Values from experiment

compound	defect level below the conduction band (lab-measured) [meV]
SiC (F-43m, 3C, donor, level D1, for N)	54
GaP (donor, interstitial Li, P-type (series B), low temperature, for Li)	88.3
GaP (donor, P site, for Se)	102.6
GaP (donor, P site, optical, for Te)	92.8
SiC (P63mc, 4H, donor, hexagonal site, for As)	66.8
GaP (donor, for Te)	89.8
Al0.3Ga0.7As (film, shallower oxygen-related electron trap, apparent emission activation energy, for O)	250
Ge (for Fe, 30 to 400 K)	270
Ge (neutral donor, ionisation threshold, for As)	13.4
GaP (donor, III site, for Si)	85
Ga0.65In0.35P (donor, below the X conduction band minimum, for S)	170
Ge (double donor, neutral state D0 (0/+), substitutional, for Se)	268
ZnSe (donor, for F)	29.3
Si (double donor, singly ionized state (+/2+), ground state, for oxygen thermal donor TDD4)	138.2
Si (donor, excited state 1s(E), for As)	31.2
In0.29Al0.71As (thermal ionization energy, n-type, from heterostructure properties, for DX center)	230
CdTe (donor, Te site, for I)	14
GaP (F-43m, zincblende, donor, for Se)	102.7
Si (donor, optical ionisation energy, for Te)	198.8
Si (singly ionised pair donor, +/2+, 1s ground state, for S-S pair)	371
GaN (donor, approximate, Si-doped samples, for Si)	20
Si (donor, Nd 3.3e14 cm-3, for P)	45.38
CuInTe2 (donor, tentative assignment, n-type, compensated, for In on Cu antisite, 150 to 300 K)	25
GaN (film, donor, S-implanted and annealed, for S)	48
GaP (donor, O on P site, low temperature, for O)	898.7
Si (neutral substitutional double donor, 1s(A1) ground state, for Se)	306.5
SiC (P63mc, 6H, donor, cubic sites, two sites unresolved, for N)	125
Si (singly ionised pair donor, +/2+, 1s ground state, for Se-Se pair)	390
Si (donor, second Se-related level (Se'), thermal ionisation energy, for Se)	200
Si (donor, neutral pair (0/+), for sulfur pair)	187.7
Ge (donor, in liquid He, from fit of low-field Landau-level oscillations, for Te)	93.5
C (film, diamond, donor, for P)	630